Table 3. Band gap of some solids
Material	$E_g$ (eV)
cadmium selenogallate (CdGa2Se4)	2.43
CuGa0.25In0.75Se2	1.13